Al2O3 (listed for cooling from 900 °C) was studied experimentally, and its linear thermal expansion coefficient equals 7.7 10⁻⁶/K.

As measured, ZnS (multispectral-grade CVD, 273 K) is found to have a linear thermal expansion coefficient of 6.3 10⁻⁶/K.

As measured, Fe0.44Rh0.56 (well-annealed, provisional recommended values, 100 K) is found to have a linear thermal expansion coefficient of 4.6 10⁻⁶/K.

As measured, GaN (P63mc, wurtzite, along c, 300 to 350 K) is found to have a linear thermal expansion coefficient of 2.8 10⁻⁶/K.

InP (298 K) was studied experimentally, and its linear thermal expansion coefficient equals 4.8 10⁻⁶/K.

As measured, SnO2 (ceramic, 298 to 1273 K) is found to have a linear thermal expansion coefficient of 5.2 10⁻⁶/K.

As measured, Cu (polycrystal, oxygen-free copper, 99.95%, 293 to 573 K) is found to have a linear thermal expansion coefficient of 17.6 10⁻⁶/K.

Cu0.944Sn0.056 (bronze, 10 wt% Sn, 293 K) was studied experimentally, and its linear thermal expansion coefficient equals 18.2 10⁻⁶/K.

As measured, Mn (I-43m, polycrystal, alpha, 273 to 373 K) is found to have a linear thermal expansion coefficient of 22.8 10⁻⁶/K.

As measured, Mg2Al4Si5O18 (cordierite, mean coefficient, labelled room temperature) is found to have a linear thermal expansion coefficient of 1.7 10⁻⁶/K.

As measured, ZnS (α, along c) is found to have a linear thermal expansion coefficient of 4.59 10⁻⁶/K.

Mg (298 K) was studied experimentally, and its linear thermal expansion coefficient equals 25.74 10⁻⁶/K.

Al2O3 (ceramic, sintered, 273 to 473 K) was studied experimentally, and its linear thermal expansion coefficient equals 6.7 10⁻⁶/K.

As measured, SiC (hexagonal, along a) is found to have a linear thermal expansion coefficient of 4.3 10⁻⁶/K.

As measured, ThO2 (293 to 1273 K) is found to have a linear thermal expansion coefficient of 10.2 10⁻⁶/K.

Mg (313 K) was studied experimentally, and its linear thermal expansion coefficient equals 26.94 10⁻⁶/K.